formula & method & refractive index \\
\hline
ZnO (at 450 nm) & experiment & 2.11 \\
ZnGeP2 (at 4700 nm, along c) & experiment & 3.1549 \\
Y3Sc2Ga3O12 (Ia-3d, at 1064 nm, garnet) & experiment & 1.92 \\
Nd2GeO5 & experiment & 1.948 \\
Li2K10Si7O20 (at 589 nm, greatest principal value) & experiment & 1.555 \\
InP (at 299792 nm, at about 1 THz, 298 K) & experiment & 3.54 \\
GaP (F-43m, at 545 nm, zinc blende) & experiment & 3.452 \\
Ca5H2(AsO4)4(H2O)9 (at 589 nm, middle principal value) & experiment & 1.57 \\
Na4SnBe2(Si3O9)2(H2O)2 (C2/c, at 589 nm, sorensenite, greatest principal value) & experiment & 1.584 \\
Fe2.25Mg0.75Si4O10(OH)2 (at 589 nm, minnesotaite, least principal value) & experiment & 1.58 \\
HgCl2 (Pnma, at 589 nm, greatest principal value) & experiment & 1.965 \\
KNd(MoO4)2 (at 589 nm) & experiment & 1.898 \\